Li₂In₂SiS₆ is a wide-gap material with a forbidden gap of 3.61 eV.

In₂Ge₂O₇'s forbidden gap is around 4.43 eV.